Values from experiment

composition & method & density [g/cm³] \\
\hline
ZrTiO4 (orthorhombic) & experiment & 5.1 \\
W (fibre or wire, from specific gravity) & experiment & 19 \\